SiO2 (β-quartz, along normal to (101), 873 K) by measurement -> Young's modulus 95.603 GPa
B4C (ceramic) by measurement -> Young's modulus 427 GPa
Tb (P63/mmc, hcp, 298 K) by measurement -> Young's modulus 55.7 GPa
Mg (hcp, maximum over crystal directions) by measurement -> Young's modulus 50.6 GPa
Zr (P63/mmc, hcp, commercially pure (unalloyed reactor grade and grade 702)) by measurement -> Young's modulus 99.3 GPa
SiO2 (amorphous, fibre) by measurement -> Young's modulus 73.5 GPa
Fe0.938Si0.062 (3.2 wt% Si, along [100], 298 K) by measurement -> Young's modulus 120 GPa
Al (along [100]) by measurement -> Young's modulus 62.72 GPa
Si3N4 (ceramic, commercial hot-pressed ceramic) by measurement -> Young's modulus 320 GPa
Au (film, thin film on POLY2 layer) by measurement -> Young's modulus 78 GPa
Mg (cph) by measurement -> Young's modulus 44 GPa
Ru by measurement -> Young's modulus 485 GPa
Si (derived from stiffness constants, along [111]) by measurement -> Young's modulus 186.5 GPa
Ta by measurement -> Young's modulus 185.7 GPa
NaCl (ceramic, cubic, polycrystal average computed from measured single-crystal data, 293 K) by measurement -> Young's modulus 38 GPa
Si3N4 (ceramic, β, hot-pressed, perpendicular to pressing direction) by measurement -> Young's modulus 320 GPa
Ir (Fm-3m, A1 (fcc)) by measurement -> Young's modulus 527.6 GPa
W (polycrystal, powder metallurgy, read from smoothed curve) by measurement -> Young's modulus 405 GPa
Al18B4O33 (whisker, along c) by measurement -> Young's modulus 400 GPa
CaCO3 (calcite) by measurement -> Young's modulus 85 GPa
MgO (polycrystal, cubic, isotropic average from single-crystal data, 293 K) by measurement -> Young's modulus 300 GPa
Cu0.706Zn0.294 (polycrystal, 70-30 brass, nominal composition) by measurement -> Young's modulus 110 GPa
Mo2C (hexagonal) by measurement -> Young's modulus 530 GPa
LiBr (Fm-3m, polycrystal, NaCl structure, Voigt-Reuss-Hill average of single-crystal constants, 298 K) by measurement -> Young's modulus 37.67 GPa